| composition | magnetic order, experimental |
|---|---|
| NaMnF4 (collinear) | antiferromagnetic |
| Fe0.2TaS2 | ferromagnetic |
| NaMnF4 (powder, non-collinear, canted, weak ferromagnetic component) | antiferromagnetic |
| Ni (polycrystal, fcc, 99.97% min purity commercial nickel) | ferromagnetic |
| Ni3Mn (ordered alloy) | ferromagnetic |
| Ca2Fe2O5 (brownmillerite, Gx-type) | antiferromagnetic |
| Ni2Mo3N (P4132, Al2Mo3C type (filled β-Mn), at low temperatures) | antiferromagnetic |
| Li0.6Cr0.6Ni0.8O2 (R-3m, polycrystal, α-NaFeO2 type) | antiferromagnetic |